As measured, CaMgSi2O6 (diopside, 298 K) is found to have a volume thermal expansion coefficient of 30 10⁻⁶/K.